Laboratory data

Experiment gives BaZrO3 a static permittivity of 39.
Experiment gives Tb0.9La0.1MnO3 (ceramic, approximate low-temperature plateau, about 3% TbO2 second phase, cracked ceramic, 60 K) a static permittivity of 15.
Experiments find that GaAs (high resistivity) has a static permittivity of 12.9.
Experiments find that HfO2 (film, monoclinic, approximate, sputtered on Si at 600 C) has a static permittivity of 22.